Experiments find that B2O3 (crystalline, 298 K) has a standard entropy of 13 cal/(mol K). Experiment gives PuOCl (298 K) a standard entropy of 25 cal/(mol K). Experiment gives CuSO4(H2O)5 (298 K) a standard entropy of 73 cal/(mol K). Experiment gives ThSi2 (298 K) a standard entropy of 20 cal/(mol K). Experiments find that C (diamond, 298 K) has a standard entropy of 0.58 cal/(mol K). Experiments find that CsCl (298 K) has a standard entropy of 24 cal/(mol K). Experiment gives Mn(IO3)2 (298 K) a standard entropy of 63 cal/(mol K). Experiment gives KAl3Si3O10(OH)2 (muscovite, 298 K) a standard entropy of 73 cal/(mol K). Experiments find that PbSO4(PbO) (298 K) has a standard entropy of 49 cal/(mol K). Experiment gives MoCl5 (298 K) a standard entropy of 53 cal/(mol K). Experiment gives NaNO2 (298 K) a standard entropy of 25 cal/(mol K). Experiment gives Au (298.16 K) a standard entropy of 11 cal/(mol K). Experiment gives B (298.15 K) a standard entropy of 1.4 cal/(mol K). Experiment gives VO (298.15 K) a standard entropy of 10 cal/(mol K). Experiments find that Si (cubic) has a standard entropy of 4.5 cal/(mol K). Experiments find that Ca5(IO6)2 (298 K) has a standard entropy of 108 cal/(mol K).